Measured properties

LiNbO3 (R3c, congruent composition, along Y) | experimental | longitudinal speed of sound 6883.2 m/s
Al (rolled, 298 K) | experimental | longitudinal speed of sound 6420 m/s